Values from experiment

## Ir0.37Nb0.63
Measured results
superconducting temperature: 2.32 K

## W (film)
Measured results
superconducting temperature: 5.5 K

## NbS2
Measured results
superconducting temperature: 6.3 K

## Sn4As3
Measured results
superconducting temperature: 1.2 K

## Os (P63/mmc, hcp)
Measured results
superconducting temperature: 0.71 K

## Bi2Sr2CaCu2O8 (optimally doped, unspecified excess oxygen)
Measured results
superconducting temperature: 91 K

## Bi1.7Pb0.3Sr2Ca2Cu3O10
Measured results
superconducting temperature: 108 K

## Ga (α)
Measured results
superconducting temperature: 1.083 K